Reported measurements

Experiment gives NaKZrSi3O9(H2O)2 (Pna21, at 589 nm, georgechaoite, greatest principal value) a refractive index of 1.606.